Values from experiment

## PrFeO3 (Pbnm setting)
Lab-measured results
unit cell: a = 5.483 Å, b = 5.578 Å, c = 7.786 Å

## KBiS2 (LiFeO2 type (NaCl superstructure or random))
Lab-measured results
unit cell: a = 6.04 Å

## Mn16O28(H2O)8
Lab-measured results
unit cell: a = 8.41 Å, c = 9.8 Å

## Ca2SiO4 (I4/mmm, powder, K2NiF4 type, synthesized at 22-26 GPa)
Lab-measured results
unit cell: a = 3.564 Å, c = 11.66 Å

## UGeS (tetragonal)
Lab-measured results
unit cell: c = 8.305 Å

## Ce1.32Pb1.68Ge1.67Se7 (hexagonal)
Lab-measured results
unit cell: a = 10.542 Å, c = 6.604 Å

## Na2GeO3 (orthorhombic)
Lab-measured results
unit cell: a = 6.22 Å, b = 10.87 Å, c = 4.92 Å

## LiAlSi2O6 (powder, β-spodumene)
Lab-measured results
unit cell: c = 9.16 Å